Task: give the experimental result for B13O2.
Answer: unit cell a = 5.37 Å, c = 12.31 Å

Task: give the experimental result for Cu4Sn7S16 (R-3m).
Answer: unit cell a = 7.372 Å, c = 36.01 Å

Task: give the experimental result for KH2PO4 (tetragonal, point group -42m, 296 K).
Answer: unit cell a = 7.453 Å, c = 6.975 Å

Task: give the experimental result for Nb3Cl5O2 (295 K).
Answer: unit cell a = 8.06 Å, b = 14.496 Å, c = 6.695 Å

Task: give the experimental result for NaNbF6 (NaSbF6 type).
Answer: unit cell a = 8.28 Å

Task: give the experimental result for K2La(NO3)5(H2O)2.
Answer: unit cell a = 11.336 Å, b = 21.621 Å, c = 12.355 Å

Q: What unit cell has been measured for FeO (Fm-3m, rock-salt)?
A: a = 4.33 Å.

Task: give the experimental result for Cu2HgSnSe4 (tetragonal).
Answer: unit cell a = 5.825 Å